Values from experiment

Q: What melting point has been measured for K2SrCl4?
A: 602 °C.